Tl4GeS4 (E_g = 2.1 eV) is a semiconductor. ZnCaOS exhibits a band gap of 3.7 eV.